Measured properties

When CdS (hexagonal 6mm, unclamped (constant stress), in the basal plane) is measured, the static permittivity is 9.35.
When Ba8ZnTa6O24 (ceramic, microwave frequency) is measured, the static permittivity is 30.5.
When Ca2Al2SiO7 (gehlenite, at 1 MHz, 298 K) is measured, the static permittivity is 8.2.
Researchers measured SiO2 (amorphous, film) and found that its static permittivity is 3.85.
Researchers measured Bi0.5Pb0.5Sc0.5Ti0.5O3 (film, perovskite, epitaxial film on SrRuO3/LaAlO3, tan delta 0.09, along [001], 298 K) and found that its static permittivity is 800.
Researchers measured PbZr0.5Ti0.5O3 (film, 1 kHz-1 MHz, low field) and found that its static permittivity is 1200.
When LiNbO3 (constant stress (unclamped), in the basal plane) is measured, the static permittivity is 82.5.
When YSmBaCuO5 (ceramic, microwave frequency) is measured, the static permittivity is 12.6.
When CdTe (chemically polished, 293 K) is measured, the static permittivity is 10.5.
Researchers measured Al2O3 (R-3c, ceramic, α, 99.9% pure, 3.96 g/cm3, at 1 kHz, 298 K) and found that its static permittivity is 9.9.
Researchers measured CdSe (P63mc, wurtzite, 300 K) and found that its static permittivity is 10.2.
Researchers measured LiNbO3 (along c) and found that its static permittivity is 29.5.
Researchers measured La0.09Zr0.91O2 (film, at 1 MHz, strong dielectric relaxation, annealed at 900 C, oxygen slightly deficient) and found that its static permittivity is 19.
When NaNO3 (R-3c, at 166 kHz) is measured, the static permittivity is 6.85.
Researchers measured AlN (P63mc, wurtzite, in the basal plane) and found that its static permittivity is 7.76.
When Ta2O5 (film, 10 nm thick film) is measured, the static permittivity is 25.
Researchers measured MgTiO3 and found that its static permittivity is 16.
Researchers measured BaSnB2O6 (ceramic, commercial low-temperature co-fired ceramic) and found that its static permittivity is 8.5.
Researchers measured Sm0.1Y0.9TiNbO6 (ceramic, at microwave frequency) and found that its static permittivity is 19.
Researchers measured Lu2O3 (film, cubic, thin film) and found that its static permittivity is 12.
When Ge is measured, the static permittivity is 15.3.
Researchers measured Ba0.917Ca0.083TiO3 (ceramic, poled ceramic, free (constant stress), along poling axis, along c) and found that its static permittivity is 1200.
When Y2BaCu0.5Zn0.5O5 (Pnma, ceramic, microwave frequency) is measured, the static permittivity is 14.2.
Researchers measured TiO2 (along c, 293 K) and found that its static permittivity is 170.
Researchers measured Mg2TiO4 (ceramic, approximate) and found that its static permittivity is 14.
When Si3N4 (amorphous, film) is measured, the static permittivity is 7.8.
When Ba(CoTi)1.2Fe9.6O19 (ceramic, M-type hexaferrite, at 10 MHz, 3 wt% Bi2O3 and 0.75 wt% Nb2O5 additives, 4.9% porosity) is measured, the static permittivity is 14.88.
When Pb0.91La0.09(Zr0.8Ti0.2)0.9775O3 (ceramic, fired at 1320 C, after 4 kV/mm DC treatment, 298 K) is measured, the static permittivity is 2328.
Researchers measured NaNO2 (orthorhombic, along b) and found that its static permittivity is 6.4.
When Li2Ti0.85Al0.075Nb0.075O3 (ceramic, rock salt superstructure, at microwave frequency) is measured, the static permittivity is 21.2.
Researchers measured BaMgF4 (film) and found that its static permittivity is 10.
Researchers measured Ba0.95Ce0.05Ti0.9875O3 (Pm-3m, ceramic, cubic perovskite, at 1 kHz, conventionally sintered, just above Curie temperature, 298 K) and found that its static permittivity is 7695.